For ThIr, the bandgap is zero. SeTh has no bandgap: it is a metal. Ir5Th has no bandgap: it is a metal. What is the bandgap of Pb3Th? It has none, as it is a metal. What is the bandgap of PdTh2? It has none, as it is a metal. For Th3P4, Eg = 0.43 eV.